Band gap
- YB2C2: 0 eV
- B4Rh4Tm: 0 eV